Reported measurements

formula, source, bulk plasmon energy [eV]
Al, experimental, 15.1
"Al (film, bulk plasmon, loss from Al 2s line)", experimental, 15.2
Al (characteristic loss seen in multiples), experimental, 14.9
"Ni ((111) face, reflection from clean surface; shifts by about 1 eV between 100 and 700 °C)", experimental, 19.1
Ni, experimental, 28
"SiN1.35 (amorphous, film, hydrogenated a-SiNx:H, about 2.6e22 H per cm3)", experimental, 21.9
"NbSe2 (all 17 valence electrons, q perpendicular to c, in the basal plane)", experimental, 21
FeTi, experimental, 22
Sb, experimental, 16.4
K (at zero wave vector), experimental, 3.7
Mg (film), experimental, 10.6
Mg, experimental, 10
InSb, experimental, 13
NaI, experimental, 13.3
ScH2, experimental, 17.2
"Ag (film, transmission minimum, agrees with electron energy loss)", experimental, 3.8